Experimental results

Cr(NH3)5Cl3 by measurement -> unit cell a = 13.441 Å, b = 10.504 Å, c = 6.755 Å